CsInSe2 is known to have a band gap of around 2.81 eV. The accepted value for the band gap of caesium antimony iodide (Cs3Sb2I9) is around 2.04 eV.